[measured] Gd2(OH)4SO4 (powder): monoclinic angle β = 99.057 °